Laboratory data

[measured] TaC (Fm-3m, NaCl type, for Ta-C): bond length = 2.22 Å
[measured] FeTiNdO5 (Pbam, average over octahedral 4f site, shared by Fe and Ti, for Fe-O): bond length = 2.11 Å
[measured] KSn2(PO4)3 (R-3, NASICON type, K2 site, shortest, for K-O, 298 K): bond length = 2.84 Å
[measured] Nd0.5Ca0.5MnO3 (long in-plane bond, charge-ordered state, for Mn-O, along [110], 10 K): bond length = 2.021 Å
[measured] Al2SiO5 (kyanite, mean over one of two SiO4 tetrahedra, for Si-O): bond length = 1.623 Å
[measured] Si (Fd-3m, diamond cubic, for Si-Si, 293 K): bond length = 2.351 Å
[measured] ZrO2 (Fm-3m, cubic fluorite, high-temperature form, for Zr-O): bond length = 2.2 Å
[measured] Co (P63/mmc, hcp, for Co-Co, 298 K): bond length = 2.5 Å
[measured] AuSe (C2/m, α, square-planar Au(III) site, approximate, for Au-Se): bond length = 2.5 Å
[measured] Pu2Ge3 (P6/mmm, pseudo-AlB2 type, for Ge-Ge): bond length = 2.29 Å
[measured] Cd(SCN)2 (for Cd-S): bond length = 2.76 Å
[measured] Ar (solid, for Ar-Ar): bond length = 3.84 Å
[measured] SnWO4 (powder, β (cubic), microcubes, for W-O): bond length = 1.78 Å
[measured] DyMn2O5 (Pbam, Mn3+ site, square pyramid, single bond, for Mn-O): bond length = 2.02 Å
[measured] Cr(NH3)6Ni(CN)5(H2O)2 (for Cr-N): bond length = 2.08 Å
[measured] Rb(AmO2)(CO3) (mean of 12 neighbours, for Rb-O): bond length = 3.06 Å
[measured] NaY(SO4)2(H2O) (mean over 9 neighbours, for Y-O): bond length = 2.415 Å
[measured] NiSO4 (Cmcm, NiSO4 type, shortest metal-oxygen distance in octahedron, for Ni-O): bond length = 1.99 Å
[measured] Na1.72Al10.66Li0.30O17 (R-3m, beta″ alumina, mean, octahedral Al(4) site, for Al-O): bond length = 1.89 Å
[measured] TiSi2 (between adjacent layers, for Si-Si): bond length = 2.54 Å
[measured] (NH4)2Ru(NO)Cl5 (equatorial Cl, average, for Ru-Cl): bond length = 2.38 Å
[measured] Zr0.76Y0.24O1.88 (cubic, for Y-O): bond length = 2.32 Å
[measured] AlMg3Pt2 (Fd-3m, ordered NiTi2 type, for Pt-Mg): bond length = 2.714 Å
[measured] AcOF (fluorite structure, metal to anion, O and F not distinguished, for Ac-O/F): bond length = 2.57 Å
[measured] Ce3Ni6Si2 (ordered Ca3Ag8 type, for Ce-Ce): bond length = 3.51 Å
[measured] NaOsF6 (rhombohedral, for Os-F): bond length = 1.84 Å
[measured] NbF5 (average to terminal F, for Nb-F): bond length = 1.77 Å
[measured] BGe0.3Mo1.7 (Fddd, Mg2Cu type, for B-B): bond length = 2.27 Å
[measured] Cs2SnCl6 (Fm-3m, for Sn-Cl): bond length = 2.43 Å
[measured] GeF2 (shortest of three unequal Ge-F distances, for Ge-F): bond length = 1.79 Å
[measured] CuS (hP12, atomic positions not accurately established, for Cu-S): bond length = 2.17 Å
[measured] Se (within Se8 ring, for Se-Se): bond length = 2.33 Å